Laboratory data

compound	refractive index (experimental)
Ca3Be2(PO4)2(PO3OH)2(H2O)4 (P-1, at 589 nm, parafransoletite, least principal value)	1.562
Gd3Sc2Ga3O12 (Cr-doped)	1.942
C (Fd-3m, diamond, red light)	2.402
Tl3AsSe3 (at 2056 nm, along c, 300 K)	3.227
NaCl (Fm-3m, at 300 nm, rock salt)	1.61
CdS (P63mc, at 671 nm, greenockite, in the basal plane)	2.431
SiO2 (amorphous, film, deposited film, N2O flow 200 sccm)	1.44
FeAl2(SO4)4(H2O)22 (P2, at 589 nm, halotrichite, greatest principal value)	1.49